Reported measurements

## YFe10V2 (I4/mmm, ThMn12 type, 8f site, for Fe, 4.2 K)
Experimental results
ordered moment: 1.52 μB

## Fe (Fm-3m, fcc, precipitates in copper matrix, for Fe)
Experimental results
ordered moment: 0.7 μB

## Mn (I-43m, α-Mn, first of four inequivalent Mn sites, for Mn)
Experimental results
ordered moment: 1.9 μB

## Mn3Zn0.96N (polycrystal, antiperovskite, M_PTE phase, Mn II site, for Mn, 80 K)
Experimental results
ordered moment: 1.358 μB

## La2CuO4 (orthorhombic, low temperature, for Cu)
Experimental results
ordered moment: 0.43 μB

## NdFeO3 (for Fe, along a, 293 K)
Experimental results
ordered moment: 3.82 μB

## Fe3Al (Fm-3m, DO3, D site, eight Fe nearest neighbours, for Fe)
Experimental results
ordered moment: 2.14 μB

## Fe0.52Rh0.48 (Pm-3m, CsCl type, Fe on Fe sites (FeI), for Fe)
Experimental results
ordered moment: 3.2 μB